[measured] BaTiO3 (at 450 nm, in the basal plane): refractive index = 2.576
[measured] KH2PO4 (point group -42m, in the basal plane): refractive index = 1.51
[measured] CaCO3 (R-3c, calcite, lower of the two principal indices, least principal value): refractive index = 1.49
[measured] RbH2AsO4 (at 546 nm, tetragonal, along c, 298 K): refractive index = 1.52
[measured] Al2Si2O5(OH)4 (halloysite, single tabulated value): refractive index = 1.555
[measured] TiO2 (I41/amd, at 589 nm, anatase, least principal value): refractive index = 2.49
[measured] InPO4 (orthorhombic, least principal value): refractive index = 1.608
[measured] LiIO3 (at 400 nm, in the basal plane): refractive index = 1.948
[measured] Mg0.6Fe1.4SiO4 (Pnma, at 589 nm, olivine, middle principal value): refractive index = 1.8
[measured] Ca2Al2SiO7 (at 589 nm, gehlenite, anisotropic crystal): refractive index = 1.67
[measured] MgO (film, at 550 nm, e-beam evaporated, substrate at 300 C): refractive index = 1.74
[measured] ZrO2 (film, at 550 nm, coating material, approximate wavelength (visible)): refractive index = 2.1
[measured] MnSiO3 (at 589 nm, rhodonite, anisotropic crystal): refractive index = 1.73
[measured] BaSO4 (at 589 nm, barite): refractive index = 1.636
[measured] LiF (at 10000 nm, cubic, 298 K): refractive index = 1.1005
[measured] Al(OH)3 (at 589 nm, nordstrandite, greatest principal value): refractive index = 1.596